LaCoO3 (tracer, oxygen-deficient (3-delta), pO2 4.5 kPa, for O, 1073 K) | measured | diffusion coefficient 2e-11 cm²/s
LiNbO3 (chemical diffusion of Li2O, in-diffusion, crystal initially at Li2O-deficient phase boundary, for Li, 1373 K) | measured | diffusion coefficient 8e-08 cm²/s
Ti (P63/mmc, α, for C, 1009 K) | measured | diffusion coefficient 2e-09 cm²/s
HgSe (interdiffusion, metal saturated, extrapolated to pure compound, for Cd, 723 K) | measured | diffusion coefficient 2e-10 cm²/s
Ge (interstitial diffusion, for Ag, 983 K) | measured | diffusion coefficient 2e-06 cm²/s
AgMg (50.19 at.% Mg, for Ag, 1073.8 K) | measured | diffusion coefficient 3.5e-09 cm²/s
Cu0.992Sn0.008 (polycrystal, for Sn, 1089 K) | measured | diffusion coefficient 9.6e-10 cm²/s
Ag (chemical diffusion, 7.99 at.% Zn alloy, for Zn, 1123 K) | measured | diffusion coefficient 1.2e-08 cm²/s
Ag (fcc, for Ag, 673 K) | measured | diffusion coefficient 2.7e-15 cm²/s
Zr (for H, 1073 K) | measured | diffusion coefficient 2e-05 cm²/s
LiMn2O4 (film, spinel, tracer diffusion, PLD film grown at 500 C, for Li, 573 K) | measured | diffusion coefficient 1.4e-10 cm²/s
NaBr (for Na, 923 K) | measured | diffusion coefficient 3.62e-09 cm²/s
WO3 (film, film density 5.84 g/cm3, below bulk density, for Li, 298 K) | measured | diffusion coefficient 3e-12 cm²/s
Cr2O3 (film, bulk diffusion in oxide grown on Ni-Cr alloy, for Y, 1223 K) | measured | diffusion coefficient 7.9e-18 cm²/s
Pd (for H, 465.65 K) | measured | diffusion coefficient 1.21e-05 cm²/s
Ca0.8Y0.2F2.2 (CaF2 doped with 20% YF3, for Ca, 1373 K) | measured | diffusion coefficient 1.9e-10 cm²/s
Cr2O3 (for O, 1423 K) | measured | diffusion coefficient 4e-15 cm²/s
Fe (δ, at melting point, for Fe, 1809 K) | measured | diffusion coefficient 2.3e-07 cm²/s
Cu1.95Se (interdiffusion against Cu1.95Ag0.05Se, for Ag, 545 K) | measured | diffusion coefficient 4.4e-06 cm²/s
K (approximate value, for Au, 290 to 294 K) | measured | diffusion coefficient 5e-06 cm²/s
Cu0.975Au0.025 (intrinsic diffusivity in concentration gradient, for Cu, 1133 K) | measured | diffusion coefficient 4.5e-10 cm²/s
Zr (P63/mmc, α, random crystal orientation, for Cu, 1008 K) | measured | diffusion coefficient 3.4e-09 cm²/s
Cu (for Cu, 973 K) | measured | diffusion coefficient 4.06e-12 cm²/s
PbS (for Pb, 1316 K) | measured | diffusion coefficient 1.4e-09 cm²/s